Reported measurements

In the laboratory, As2Se3 (amorphous, optical gap, hydrostatic, 298 K) shows a pressure slope of the gap of -76 meV/GPa.
According to lab measurements, Ga0.5In0.5P has a pressure slope of the gap of 88 meV/GPa.